As measured, PbCl2 (cotunnite, 298 K) is found to have a formation enthalpy of -85.9 kcal/mol.